composition & method & formation enthalpy [kJ/mol] \\
\hline
WSe2 (third-law evaluation of vapour pressures at 1173-1423 K, uncertainty 10 kJ/mol, 298.15 K) & experiment & -190.2 \\
SrSe (cubic) & experiment & -387 \\
SrO2 & experiment & -651 \\
CaCl2 (298 K) & experiment & -800.8 \\
FeSiO3 (298 K) & experiment & -1195 \\
BaSeO3 (powder, 298 K) & experiment & -1036.7 \\
ZnCO3 (smithsonite, 298.15 K) & experiment & -818.9 \\
Ag8Tl2S5 (298 K) & experiment & -269 \\
EuC2 & experiment & -37.9 \\
LiOH & experiment & -479 \\
V2O3 (298 K) & experiment & -1219 \\
BaI2 (Pnma, C23, 298 K) & experiment & -605.4 \\